Experimental results

Hg (solid) | lab-measured | density 14.19 g/cm³
Ca(Ho0.5Ta0.5)O3 (perovskite-type) | lab-measured | density 6.642 g/cm³
Li3BN2 (β, monoclinic, calculated from X-ray cell) | lab-measured | density 1.737 g/cm³
Sr(IO3)2 (288 K) | lab-measured | density 5.045 g/cm³
SbI3 (hexagonal, 297 K) | lab-measured | density 4.85 g/cm³
HMnO2 (Pnma, groutite) | lab-measured | density 4.144 g/cm³
La (293 K) | lab-measured | density 6.16 g/cm³
K4Mg4Cl4(SO4)4(H2O)11 (kainite) | lab-measured | density 2.131 g/cm³
InF3 (298 K) | lab-measured | density 4.39 g/cm³
CaSiO3 (monoclinic, 298 K) | lab-measured | density 2.92 g/cm³
Ca5In2Sb6 (theoretical density from unit cell) | lab-measured | density 4.9 g/cm³
FeSiO3 (P21/c, clinoferrosilite, 298 K) | lab-measured | density 4.005 g/cm³
BaPuO3 (cubic) | lab-measured | density 8.52 g/cm³
P (white form, inferred from melting point) | lab-measured | density 1.823 g/cm³
Ta (initial density of shock-test sample) | lab-measured | density 16.654 g/cm³
Be5B | lab-measured | density 2.1 g/cm³
PuO2 (face-centred cubic) | lab-measured | density 11.46 g/cm³
As2O3 (Fd-3m, arsenolite, specific gravity of mineral) | lab-measured | density 3.87 g/cm³
Ca10(SiO4)3(SO4)3F2 (fluorellestadite) | lab-measured | density 3.03 g/cm³
C (Fd-3m, diamond, from X-ray lattice constant) | lab-measured | density 3.5152 g/cm³
NaFe3Al6(OH)4(BO3)3Si6O18 (schorl (tourmaline)) | lab-measured | density 3.297 g/cm³
Zn(ClO4)2(H2O)6 (298 K) | lab-measured | density 2.2 g/cm³
CaCO3 (Pnma, aragonite, calculated from X-ray cell) | lab-measured | density 2.944 g/cm³
NaCl (rock salt) | lab-measured | density 2.165 g/cm³
Ti0.793W0.207C (solid solution) | lab-measured | density 7.32 g/cm³
As4S5 (uzonite) | lab-measured | density 3.385 g/cm³
MgSO4(H2O)7 (293 K) | lab-measured | density 1.7 g/cm³
KNi(H2O)2Al2(PO4)3 (monoclinic, calculated from X-ray cell) | lab-measured | density 2.865 g/cm³
As (R-3m, arsenic structure, 299 K) | lab-measured | density 5.776 g/cm³
Tb (P63/mmc, hcp) | lab-measured | density 8.3 g/cm³
Te (A8, hexagonal, 298 K) | lab-measured | density 6.247 g/cm³
BaCdGeSe4 (orthorhombic, calculated from X-ray cell) | lab-measured | density 5.051 g/cm³